{"formula": "NiSO4(H2O)7", "source": "measured", "formation enthalpy [kJ/mol]": -2976}
{"formula": "SnO2 (cassiterite, tetragonal, 298 K)", "source": "measured", "formation enthalpy [kJ/mol]": -580.8}
{"formula": "NaOH (298 K)", "source": "measured", "formation enthalpy [kJ/mol]": -427}
{"formula": "Mg(OH)2 (P-3m1, brucite, 298.15 K)", "source": "measured", "formation enthalpy [kJ/mol]": -925.5}
{"formula": "Ca4Al2(CO3)(OH)12(H2O)5 (298 K)", "source": "measured", "formation enthalpy [kJ/mol]": -8250}
{"formula": "InCl2 (298 K)", "source": "measured", "formation enthalpy [kJ/mol]": -363.4}
{"formula": "MnWO4 (298 K)", "source": "measured", "formation enthalpy [kJ/mol]": -1305}
{"formula": "BiI3 (298 K)", "source": "measured", "formation enthalpy [kJ/mol]": -151}
{"formula": "UN (298 K)", "source": "measured", "formation enthalpy [kJ/mol]": -294.6}
{"formula": "Pd4S (tetragonal, 298 K)", "source": "measured", "formation enthalpy [kJ/mol]": -69}
{"formula": "Al2Se3 (Cc, monoclinic, 298.15 K)", "source": "measured", "formation enthalpy [kJ/mol]": -566.9}
{"formula": "MgMoO4 (C2/m, 298 K)", "source": "measured", "formation enthalpy [kJ/mol]": -1401.2}
{"formula": "MnAl2O4 (cubic, 298 K)", "source": "measured", "formation enthalpy [kJ/mol]": -2100.4}
{"formula": "Cd(OH)2 (precipitate, 298 K)", "source": "measured", "formation enthalpy [kJ/mol]": -560.7}
{"formula": "MoO3(H2O) (298 K)", "source": "measured", "formation enthalpy [kJ/mol]": -1075}
{"formula": "SeO2 (298 K)", "source": "measured", "formation enthalpy [kJ/mol]": -240.8}
{"formula": "NaBrO3", "source": "measured", "formation enthalpy [kJ/mol]": -343}
{"formula": "Ag2S (α, 298 K)", "source": "measured", "formation enthalpy [kJ/mol]": -31.8}
{"formula": "HfCl4 (298 K)", "source": "measured", "formation enthalpy [kJ/mol]": -1050}
{"formula": "NbO2 (α, 298 K)", "source": "measured", "formation enthalpy [kJ/mol]": -796.22}
{"formula": "TiCl2 (C6, 298 K)", "source": "measured", "formation enthalpy [kJ/mol]": -504.6}
{"formula": "MnAl", "source": "measured", "formation enthalpy [kJ/mol]": -43.4}
{"formula": "ReO2 (cubic, 298 K)", "source": "measured", "formation enthalpy [kJ/mol]": -400}
{"formula": "FeSO4(H2O)7", "source": "measured", "formation enthalpy [kJ/mol]": -3004.6}